Values from experiment

In the laboratory, LiInSe2 (at 2800 nm, d31) shows a second-harmonic coefficient of 10.4 pm/V.

In the laboratory, CuCl (at 1064 nm, nantokite, d14) shows a second-harmonic coefficient of -5.7 pm/V.

In the laboratory, KNbO3 (at 1064 nm, d31, sign disputed) shows a second-harmonic coefficient of -11.3 pm/V.

In the laboratory, NH4H2PO4 (at 694.3 nm, d14) shows a second-harmonic coefficient of 0.48 pm/V.

In the laboratory, GaAs (largest off-diagonal component, component not named) shows a second-harmonic coefficient of 125 pm/V.

In the laboratory, LiNbO3 (at 852 nm, d31, doped with 5% MgO) shows a second-harmonic coefficient of 4.9 pm/V.

According to lab measurements, KH2PO4 (at 1060 nm, d36) has a second-harmonic coefficient of 0.44 pm/V.

According to lab measurements, LiNbO3 (at 852 nm, d33, doped with 1% MgO) has a second-harmonic coefficient of 27.5 pm/V.

According to lab measurements, Ag3SbS3 (at 10600 nm, pyrargyrite, d22) has a second-harmonic coefficient of 9.2 pm/V.

According to lab measurements, InSb (at 1060 nm, d14 (xyz)) has a second-harmonic coefficient of 520 pm/V.

In the laboratory, Ba2NaNb5O15 (d33) shows a second-harmonic coefficient of -18.2 pm/V.

According to lab measurements, ZnO (at 1058.2 nm, hexagonal, d31) has a second-harmonic coefficient of 2.1 pm/V.

In the laboratory, LiIO3 (d15) shows a second-harmonic coefficient of 4.4 pm/V.

In the laboratory, SiO2 (α-quartz, chi(2) xyz element, chi = 2d) shows a second-harmonic coefficient of 0.02 pm/V.

In the laboratory, RbTiOPO4 (at 1064 nm, KTP type, d33) shows a second-harmonic coefficient of 17.1 pm/V.

According to lab measurements, CdTe (at 1064 nm, d132) has a second-harmonic coefficient of 109 pm/V.

According to lab measurements, KBe2BO3F2 (R32, d11) has a second-harmonic coefficient of 0.47 pm/V.

In the laboratory, RbTiOAsO4 (at 1064 nm, d31) shows a second-harmonic coefficient of 2.3 pm/V.

According to lab measurements, BaB2O4 (R3c, β, d21) has a second-harmonic coefficient of -2.3 pm/V.

According to lab measurements, RbH2PO4 (I-42d, at 1060 nm, tetragonal, d36) has a second-harmonic coefficient of 0.41 pm/V.

According to lab measurements, KH2AsO4 (at 694.3 nm, d14) has a second-harmonic coefficient of 0.39 pm/V.

In the laboratory, ZnS (at 1064 nm, α (hexagonal), d15) shows a second-harmonic coefficient of 6.7 pm/V.

In the laboratory, BaB2O4 (at 1064.2 nm, beta, d22, sign opposite to d31) shows a second-harmonic coefficient of 2.3 pm/V.

In the laboratory, CdHg(SCN)4 (at 1064 nm, d36, absolute value, relative to LiIO3 d33) shows a second-harmonic coefficient of 1.4 pm/V.

In the laboratory, CsTiOAsO4 (at 1064 nm, d32) shows a second-harmonic coefficient of 3.4 pm/V.

According to lab measurements, KNbO3 (orthorhombic (mm2), d32, fundamental 1064 nm where available) has a second-harmonic coefficient of -13.7 pm/V.

In the laboratory, LiNbO3 (R3c, d15) shows a second-harmonic coefficient of -4.3 pm/V.

In the laboratory, KIO2F2 (at 1064 nm, d24) shows a second-harmonic coefficient of 0.25 pm/V.

According to lab measurements, Se (d11) has a second-harmonic coefficient of 130 pm/V.

According to lab measurements, LiNbO3 (at 1064 nm, d31, absolute value, 5 mol% MgO-doped) has a second-harmonic coefficient of 4.4 pm/V.

According to lab measurements, Li2SO4(H2O) (at 1064 nm, d22, relative to quartz d11) has a second-harmonic coefficient of 0.4 pm/V.

In the laboratory, HIO3 (at 1064 nm, α, d36) shows a second-harmonic coefficient of 5.15 pm/V.